Reported measurements

compound & method & reflectance [%] \\
\hline
Rh (at 550 nm) & experiment & 79 \\
Al (film, at 400 nm, evaporated on glass, 293 K) & experiment & 93 \\
Cu3AsS4 (at 370 nm, enargite, unpolarised, mean over many grains, natural mineral) & experiment & 28 \\
I (at 589 nm) & experiment & 30 \\